The accepted value for the band gap of CdTm2S4 is approximately 2.4 eV. Thulium(II) telluride (TmTe) possesses a band gap of around 0.3 eV.